When H2O (ice Ih, 273.15 K) is measured, the volume thermal expansion coefficient is 160 10⁻⁶/K. When CdI2 (α, C6, 293 to 423 K) is measured, the volume thermal expansion coefficient is 107 10⁻⁶/K. When Ag2Se (P212121, orthorhombic, 295 to 373 K) is measured, the volume thermal expansion coefficient is 95.4 10⁻⁶/K. When (Mg0.4Fe0.6)2SiO4 (Fd-3m, spinel, in vacuum, from Grüneisen-theory fit to measured V/V0, 759 K) is measured, the volume thermal expansion coefficient is 25.8 10⁻⁶/K. When CrO2 (P42/mnm, rutile, 298 K) is measured, the volume thermal expansion coefficient is 22.4 10⁻⁶/K. When Al2O3 (1800 K) is measured, the volume thermal expansion coefficient is 32.5 10⁻⁶/K. Researchers measured NaF (Fm-3m, NaCl type, 303 to 348 K) and found that its volume thermal expansion coefficient is 108 10⁻⁶/K. When Fe2Al4Si5O18 (Fe-cordierite, unit-cell expansion, mean over range, 297 to 648 K) is measured, the volume thermal expansion coefficient is 13 10⁻⁶/K. When Fe (293 K) is measured, the volume thermal expansion coefficient is 33.6 10⁻⁶/K. Researchers measured As2O3 (arsenolite (cubic), 298 to 323 K) and found that its volume thermal expansion coefficient is 120 10⁻⁶/K. Researchers measured Ag (fcc) and found that its volume thermal expansion coefficient is 57 10⁻⁶/K. Researchers measured PbCl2 (273 to 323 K) and found that its volume thermal expansion coefficient is 90 10⁻⁶/K. Researchers measured BiI3 (R-3, trigonal, D0_5 type, 194 to 290 K) and found that its volume thermal expansion coefficient is 160 10⁻⁶/K. Researchers measured FeTiO3 (R-3, ilmenite, 297 to 1323 K) and found that its volume thermal expansion coefficient is 30.2 10⁻⁶/K. When FeSb2 (300 K) is measured, the volume thermal expansion coefficient is 61 10⁻⁶/K. Researchers measured OsO2 (P42/mnm, rutile, 298 K) and found that its volume thermal expansion coefficient is 4.2 10⁻⁶/K. When Be3Al2Si6O18 (beryl, emerald variety, 313 K) is measured, the volume thermal expansion coefficient is 1.68 10⁻⁶/K. When NaCl (Fm-3m, rock salt, 300 K) is measured, the volume thermal expansion coefficient is 117.52 10⁻⁶/K. When SiO2 (quartz, 298 K) is measured, the volume thermal expansion coefficient is 35 10⁻⁶/K. Researchers measured Be and found that its volume thermal expansion coefficient is 36.9 10⁻⁶/K. Researchers measured Al4.78Si1.22O9.61 (Pbam, mullite, 1273 to 1673 K) and found that its volume thermal expansion coefficient is 20.4 10⁻⁶/K. Researchers measured KCl and found that its volume thermal expansion coefficient is 105 10⁻⁶/K. Researchers measured Ag (298 K) and found that its volume thermal expansion coefficient is 56.7 10⁻⁶/K. Researchers measured CaCO3 (Pnma, aragonite, 293 to 673 K) and found that its volume thermal expansion coefficient is 62.2 10⁻⁶/K. When K2SO4 (195 to 294 K) is measured, the volume thermal expansion coefficient is 130 10⁻⁶/K. Researchers measured RbBr (298 K) and found that its volume thermal expansion coefficient is 104 10⁻⁶/K. Researchers measured SbI3 (mean over range, 194 to 290 K) and found that its volume thermal expansion coefficient is 170 10⁻⁶/K. Researchers measured Be3Al2Si6O18 (beryl, 273 to 373 K) and found that its volume thermal expansion coefficient is 1.04 10⁻⁶/K.